Values from experiment

[measured] Cu (Fm-3m, fcc, 298 K): elastic constant C11 = 168.1 GPa